Values from experiment

## Fe0.917Si0.083
Experimental results
saturation moment per atom: 2 μB